Tetrapotassium hexaniobate (K₄Nb₆O₁₇) has a band gap of approximately 3.3 eV.

With a band gap of about 3.46 eV, Na0.5Bi2.5Nb2O9 is a wide-gap material.